- Ti (Im-3m, β, bcc, high-temperature phase): density (lab-measured) 4.4 g/cm³
- Y3Al5O12 (Nd-doped, 1.4e20 cm-3, 294 K): density (lab-measured) 4.554 g/cm³
- SiO2 (quartz, trigonal): density (lab-measured) 2.654 g/cm³
- Si3N4 (P31c, α, theoretical density from lattice constants): density (lab-measured) 3.184 g/cm³
- Al2(SO4)(OH)4(H2O)7 (P21/c, aluminite, calculated from X-ray cell): density (lab-measured) 1.794 g/cm³
- Au2Bi (Fd-3m, Cu2Mg type): density (lab-measured) 15.7 g/cm³
- Pu (β, body-centered monoclinic): density (lab-measured) 17.7 g/cm³
- Al2O3 (hexagonal, whisker): density (lab-measured) 4 g/cm³